Experimental results

| formula | core-level binding energy [eV], measured |
|---|---|
| AlF3 (η (pyrochlore), F 1s, main component, charge reference C 1s 285 eV, for F) | 688.4 |
| LiNiO2 (layered, 2p3/2, Ni3+, for Ni) | 855.4 |
| LuF3 (4f, ionization energy from vacuum level, for Lu) | 20.5 |
| CrP (Pnma, MnP type, 2p3/2, for P) | 129.6 |
| AlN (film, Al 2p, sputtered film on D6 steel, C 1s at 284.8 eV, for Al) | 74 |
| KF (3p, for K) | 17.9 |
| Na2MoO4(H2O)2 (3p1/2, referenced to C 1s = 290.0 eV, for Mo) | 421.8 |
| Ho (4d5/2, for Ho) | 161 |
| Sm (3d3/2, for Sm) | 1110.9 |
| GaSe (Se 4s, for Se) | 12.8 |
| InI3 (3d5/2, for In) | 445.8 |
| LiCl (2s, for Cl) | 269.8 |